Measured properties

[experimental] Tl (300 K): elastic constant C13 = 29 GPa
[experimental] H2O (ice, adiabatic, artificial ice, 257 K): elastic constant C13 = 5.765 GPa
[experimental] TiB2: elastic constant C13 = 93 GPa
[experimental] BiB3O6 (α, 298 K): elastic constant C13 = 10 GPa
[experimental] BaSO4 (barite, 298 K): elastic constant C13 = 33.6 GPa
[experimental] TeO2 (tetragonal, 298 K): elastic constant C13 = 21.2 GPa
[experimental] TeO2 (tetragonal 422): elastic constant C13 = 22 GPa
[experimental] Ru (P63/mmc, hcp, 573 K): elastic constant C13 = 168.5 GPa
[experimental] Ba2NaNb5O15 (orthorhombic): elastic constant C13 = 50 GPa
[experimental] In (tetragonal): elastic constant C13 = 41.5 GPa
[experimental] Mg: elastic constant C13 = 20.3 GPa
[experimental] Bi2Te3 (R-3m, 300 K): elastic constant C13 = 27.04 GPa
[experimental] Al71Ni16Co13 (decagonal quasicrystal (S1-type superstructure)): elastic constant C13 = 66.62 GPa
[experimental] CeIrIn5 (295 K): elastic constant C13 = 53.1 GPa
[experimental] LiNbO3 (293 K): elastic constant C13 = 75 GPa
[experimental] Zr (hexagonal, 298 K): elastic constant C13 = 65.4 GPa
[experimental] ZnS (hexagonal, 293 K): elastic constant C13 = 50.9 GPa
[experimental] ZnS (P63mc, wurtzite, adiabatic, 298 K): elastic constant C13 = 45.5 GPa
[experimental] TeO2 (tetragonal): elastic constant C13 = 22 GPa
[experimental] SiC (hexagonal): elastic constant C13 = 60 GPa
[experimental] Al2O3 (R-3c, α, 900 K): elastic constant C13 = 105.7 GPa
[experimental] ZnO (P63mc, zincite, 298 K): elastic constant C13 = 104 GPa
[experimental] Zn (hexagonal, 298 K): elastic constant C13 = 50 GPa
[experimental] Na3KAl4Si4O16 (nepheline): elastic constant C13 = 19.2 GPa